Measured properties

[experimental] MgSiO3 (orthorhombic): density = 3.16 g/cm³
[experimental] Tc2Al3: density = 6.022 g/cm³